Experimental results

formula	cohesive energy (experimental) [kcal/mol]
Y (heat of sublimation at 25 C, 298 K)	103
U (enthalpy of atomization at 300 K, 300 K)	125
Ta (heat of sublimation at 298 K, 298 K)	186.8
C (graphite, enthalpy of atomization)	171
Rb (body-centered cubic, heat of sublimation)	19.9
CaO (Fm-3m, rock salt)	253.9
B (sublimation enthalpy at 298 K, 298 K)	136.9
K (latent heat of vaporization)	21.9
Pd (Fm-3m, fcc, heat of sublimation)	90
U (heat of atomization at 298 K, 298 K)	125
Cd	26.8
Bi (at 0 K)	47.8
Sb (heat of atomization, 300 K)	62
Ba (Im-3m, bcc, heat of sublimation)	42.5
Cu (sublimation energy, 0 K)	82
Ti (heat of sublimation)	112
Zn (enthalpy of formation of gaseous atoms at 298 K, 298 K)	31.2
EuS (298 K)	204.8
Co (enthalpy of formation of gaseous atoms)	101
Si (standard enthalpy of formation of gaseous atoms)	108.9
Zr	144.2
Mg3N2 (0 K)	439.58
Mg (standard enthalpy of atomization at 298 K, 298 K)	35.9
BaI2	236.3